Reported measurements

CoAsS (cobaltite, pseudocubic cell, 298 K) was studied experimentally, and its unit cell equals a = 5.578 Å.

AlPS4 (α, tetragonal) was studied experimentally, and its unit cell equals a = 5.657 Å, c = 9.22 Å.

UGaOs (P63/mmc, MgZn2 type) was studied experimentally, and its unit cell equals a = 5.398 Å, c = 8.485 Å.

GaN (hexagonal, free-standing MOVPE-ELOG substrate, nearly strain-free) was studied experimentally, and its unit cell equals a = 3.19 Å, c = 5.186 Å.

As measured, NaK3(PO3F)2 (P-3, glaserite type) is found to have a unit cell of a = 5.761 Å, c = 7.374 Å.

U (γ, bcc) was studied experimentally, and its unit cell equals a = 3.524 Å.

NbSi2 (P6222, C40) was studied experimentally, and its unit cell equals a = 4.797 Å, c = 6.592 Å.

As measured, CaTi2O4(OH)2 (kassite) is found to have a unit cell of a = 9.02 Å, b = 9.56 Å, c = 5.26 Å.

As measured, TiO2 (brookite) is found to have a unit cell of a = 9.18 Å, b = 5.45 Å.

As measured, ThB6 (Pm-3m, CaB6 type) is found to have a unit cell of a = 4.113 Å.

PdCu4 (tetragonal, fully ordered, proposed 20-atom cell) was studied experimentally, and its unit cell equals a = 5.826 Å, c = 7.328 Å.

As measured, Ba3ZnNb2O9 (ceramic, cubic perovskite, 298 K) is found to have a unit cell of a = 4.093 Å.

As measured, Cu2AgPbBi5S10 (cupropavonite) is found to have a unit cell of a = 13.445 Å, b = 4.023 Å, c = 33.06 Å.

IrP2 (arsenopyrite, 298 K) was studied experimentally, and its unit cell equals b = 5.792 Å.

Sr2RuO4 (n=1 Ruddlesden-Popper) was studied experimentally, and its unit cell equals a = 3.87 Å, c = 12.74 Å.

Ti3AlCN (P63/mmc, powder, 312 MAX) was studied experimentally, and its unit cell equals c = 18.41 Å.

As measured, Li2Mn2O4 (I41/amd, powder, tetragonal) is found to have a unit cell of a = 5.653 Å, c = 9.329 Å.

As measured, ZrI3 is found to have a unit cell of a = 7.25 Å, c = 6.64 Å.

CoAsS (cobaltite) was studied experimentally, and its unit cell equals a = 5.582 Å.

Cs2Ag2SnS4 (orthorhombic) was studied experimentally, and its unit cell equals a = 6.011 Å, b = 11.876 Å, c = 14.133 Å.

As measured, KRbCd1.55Mn0.45(BeF4)3 (P213, langbeinite type) is found to have a unit cell of a = 10.27 Å.

Eu4B4O11F2 (Gd4B4O11F2 type) was studied experimentally, and its unit cell equals a = 13.682 Å, b = 4.654 Å, c = 13.766 Å.

HBr (cubic, molecular centres on fcc sites, above 115 K) was studied experimentally, and its unit cell equals a = 5.8 Å.

As measured, EuTe (Fm-3m, 298.15 K) is found to have a unit cell of a = 6.598 Å.